Fe3O4 (powder, monoclinic, below Verwey transition, 90 K) | experimental | monoclinic angle β 90.236 °
MnCl2(H2O)2 (monoclinic, CoCl2·2H2O type, 298 K) | experimental | monoclinic angle β 98.22 °